Values from experiment

composition	unit cell (experimental)
MnZn13 (ξ, monoclinic)	a = 13.483 Å, b = 7.663 Å, c = 5.134 Å
Cs4Si2Se8 (monoclinic)	a = 15.148 Å, b = 7.599 Å, c = 10.057 Å
HgI2 (α (red, tetragonal))	a = 4.361 Å, c = 12.45 Å
Mn27Si47 (Nowotny chimney ladder, tetragonal)	a = 5.52 Å
HgIn2Te4 (tetragonal, chalcopyrite type)	c = 12.35 Å
Pb5Sb4S11 (α, boulangerite, monoclinic)	b = 23.454 Å
CuInSnS4 (cubic)	a = 10.494 Å
KAlSiO4 (kaliophilite, hexagonal, natural)	a = 26.9 Å, c = 8.5 Å